Reported measurements

When NaCaAlF6(H2O) (pachnolite) is measured, the density is 3 g/cm³.
Researchers measured Ca10Mg2Al4(SiO4)5(Si2O7)2(OH)4 (vesuvianite) and found that its density is 3.3 g/cm³.
When Si (film, polycrystalline film) is measured, the density is 2.3 g/cm³.
Researchers measured PdCl2 (rhombic) and found that its density is 4 g/cm³.
Researchers measured AcH2 (Fm-3m, CaF2 type, hydrogen content uncertain, AcH2+x) and found that its density is 8.3 g/cm³.
When FeS (P-62c, troilite) is measured, the density is 4.8 g/cm³.
Researchers measured MgAl2O4 (spinel) and found that its density is 3.5 g/cm³.
Researchers measured Pb3Ge(OH)4(SO4)2(H2O)4 (P63/mmc, fleischerite) and found that its density is 4.6 g/cm³.